Laboratory data

Q: What vacancy migration energy has been measured for NaCl (cation vacancy migration enthalpy, from SrCl2-doped crystals, for Na)?
A: 0.75 eV.